Laboratory data

composition	saturation moment per atom (measured) [μB]
MgFe2O4 (spinel, heat treatment alpha)	0.183
CeCo12B6 (R-3m, SrNi12B6 type, 77 K)	0.237
Mg1.2Fe1.6V0.2O4 (Fd-3m, spinel, quenched from 850 C)	0.247
Mn2Sb	0.633
YbNi3 (probably not fully saturated)	0.5
Ni0.983Cr0.017 (extrapolated to 0 K)	0.53
Cu0.5Co0.5Fe1.99Gd0.01O4 (powder, spinel, room-temperature value, 298 K)	0.34308
La0.7Sr0.3MnO3 (perovskite)	0.7
Cr2Ge2Te6 (film, MBE film 6-36 nm thick, possibly slightly Ge-deficient, 2 K)	0.48
Mn3(Cr(CN)6)2(H2O)15 (polycrystal, at 5 T, 2 K)	0.11
NdCo6Mn6 (I4/mmm, ThMn12 type, spontaneous magnetization, 4.2 K)	0.0285
FeB (extrapolated to 0 K, 0 K)	0.56
CdTi0.4Cr1.6S4 (Fd-3m, spinel)	0.654
Sr2FeMoO6	0.3
Dy (0 K)	10.1
BaZnFe17O27 (P63/mmc, W-type hexagonal ferrite, 0 K)	0.667